formula	elastic constant C14 (measured) [GPa]
LiNbO3 (constant field)	9
SiO2 (α-quartz)	17.2
CaMg(CO3)2 (dolomite, 298 K)	-19.5
SiO2 (trigonal)	17
Al2O3 (R-3c, α)	22
CaCO3 (calcite)	-20.8
Ag3AsS3 (proustite, 298 K)	0.18
SiO2 (quartz)	17.91